When SnSO4 is measured, the density is 4.2 g/cm³.